Experimental results

[measured] CdSe (long-wavelength electronic limit n_inf, extrapolated, along c): refractive index = 2.5
[measured] Ti (at 700 nm): refractive index = 3.3
[measured] CaMn3FeSi5O15 (P-1, at 589 nm, ferrorhodonite, natural sample, slightly off ideal composition, middle principal value): refractive index = 1.7
[measured] TiO2 (at 2500 nm, along c): refractive index = 2.6
[measured] KH2PO4 (at 589 nm, tetragonal): refractive index = 1.5
[measured] (NH4)2PdCl4 (middle principal value): refractive index = 1.7
[measured] Cu (film, at 600 nm, evaporated mirror coating): refractive index = 0.19
[measured] MgF2 (film, at 121.6 nm): refractive index = 1.7
[measured] SiO2 (amorphous, film, approximate value, antireflection coating): refractive index = 1.5
[measured] Ca3Fe2(SiO4)3 (at 589 nm, demantoid garnet): refractive index = 1.9
[measured] NaAl(SO4)2(H2O)6 (at 589 nm, tamarugite, least principal value): refractive index = 1.5
[measured] Mn2P2O7 (C2/m, at 589 nm, greatest principal value): refractive index = 1.7